Laboratory data

- BN (t-BN): pressure derivative of the bulk modulus (measured) 11